Reported measurements

[experimental] CrN (Fm-3m, rock salt): Vickers or Knoop hardness = 10.69 GPa